Si3N4 (amorphous, film, ICP-PECVD film) | measured | refractive index 1.9
P4O10 (hexagonal) | measured | refractive index 1.5
P2O5 (at 589 nm, hexagonal, metastable phase, in the basal plane) | measured | refractive index 1.5
SiO2 (amorphous, at 589 nm, fused quartz, 293 K) | measured | refractive index 1.5
Ca2V10O25 (at 589 nm, melanovanadite, greatest principal value) | measured | refractive index 2
KI (Fm-3m, rocksalt) | measured | refractive index 1.7
K2Be3(SiO3)4 (at 589 nm) | measured | refractive index 1.5
Na2Mn5FeAl(PO4)6 (P21/c, at 589 nm, bobfergusonite, natural mineral, middle principal value) | measured | refractive index 1.7
TiO2 (P42/mnm, at 589 nm, rutile, least principal value) | measured | refractive index 2.6
Te (at 28000 nm, along c, 293 K) | measured | refractive index 6.2
NaSr3Al3F16 (at 589 nm, jarlite, greatest principal value) | measured | refractive index 1.4
Mg6Al2(OH)16CO3(H2O)4 (at 589 nm, hydrotalcite, in the basal plane) | measured | refractive index 1.5
Al2Si2O5(OH)4 (powder, kaolin, typical pigment, single average value) | measured | refractive index 1.6
Rb2Zn(SO4)2(H2O)6 (at 656 nm, monoclinic, least principal value) | measured | refractive index 1.5
CsYb(SO4)2(H2O)4 (P21/c, at 435 nm, middle principal value) | measured | refractive index 1.6
Si (infrared, typical value in transparent range) | measured | refractive index 3.4
Ca2Al2SiO7 (at 589 nm, gehlenite) | measured | refractive index 1.7
K2CrO4 (Pnma, at 589 nm, H1_6, greatest principal value) | measured | refractive index 1.7
BaTiO3 (at 630 nm, tetragonal, 4mm, uniaxial) | measured | refractive index 2.4
TiO2 (P42/mnm, film, at 400 nm, rutile, polycrystalline film) | measured | refractive index 3.2
K2Mg5Al(OH)4Si5Al3O20 (at 589 nm, eastonite, least principal value) | measured | refractive index 1.5
La4(SiO4)3 (at 589 nm, least principal value) | measured | refractive index 1.8
LiNbO3 (at 190.7 nm, along c) | measured | refractive index 2.1
Mo (at 650 nm, 298 K) | measured | refractive index 3.7
Ca3Al6Si18O48(H2O)18 (at 589 nm, epistilbite, greatest principal value) | measured | refractive index 1.5
Th(NO3)4(H2O)5 (at 589 nm, greatest principal value) | measured | refractive index 1.6
YAlO3 (orthorhombic perovskite, Pbnm, laser-doped, along c) | measured | refractive index 1.9
Ba0.7Sr0.3TiO3 (film, at 532 nm) | measured | refractive index 2
ZnAl2O4 (Fd-3m, at 589 nm, gahnite) | measured | refractive index 1.8
CuCl (F-43m, zinc blende) | measured | refractive index 2.1
NaMg2Al3Si2O10(OH)2 (at 589 nm, preiswerkite, middle principal value) | measured | refractive index 1.6
CaSn(BO3)2 (R-3, at 589 nm, nordenskiöldine, along c) | measured | refractive index 1.7